Laboratory data

Task: give the experimental result for WSi2 (I4/mmm, tetragonal, MoSi2 type, along [110], 298 K).
Answer: resistivity 11.9 μΩ cm

Q: What resistivity has been measured for Al70Ni15Co15 (decagonal quasicrystal, along periodic axis, along c, 298 K)?
A: 27 μΩ cm.